Laboratory data

| composition | density [g/cm³], lab-measured |
|---|---|
| KNa3Mg4Si12O30 (P6/mcc, eifelite, natural crystal, partly Mg-substituted) | 2.67 |
| CsCdTbSe3 (orthorhombic, X-ray density, 153 K) | 5.682 |
| W (fibre or wire) | 19.4 |
| Si3N4 (P31c, α) | 3.18 |
| Ca(OH)2 (relative density) | 2.2 |
| Ga2PbSiSe6 (monoclinic) | 5.356 |
| CaSO4 (anhydrite) | 2.93 |
| ZnS (F-43m, sphalerite) | 4.05 |
| Ag (0 K) | 10.63 |
| Np (β) | 19.379 |
| NbN (Fm-3m, cubic B1) | 8.3 |
| CoGe1.5S1.5 (rhombohedral, calculated from X-ray cell) | 5.55 |